Q: What core-level binding energy has been measured for Ni2O3 (Ni 2p3/2, C 1s reference 284.6 eV, for Ni)?
A: 855.3 eV.

Q: What core-level binding energy has been measured for In (4p, for In)?
A: 73.5 eV.

Task: give the experimental result for NaNO2 (N 1s, referenced to C 1s = 284.6 eV, for N).
Answer: core-level binding energy 403.3 eV

Task: give the experimental result for InSb (3d5/2, for In).
Answer: core-level binding energy 444.3 eV

Task: give the experimental result for Na (2p, average of unresolved doublet, for Na).
Answer: core-level binding energy 31 eV

Task: give the experimental result for Ta (5s1/2, for Ta).
Answer: core-level binding energy 71 eV

Task: give the experimental result for Pd (M3 (3p3/2), for Pd).
Answer: core-level binding energy 531 eV

Q: What core-level binding energy has been measured for TiO2 (O 1s, average of database entries, for O)?
A: 530.2 eV.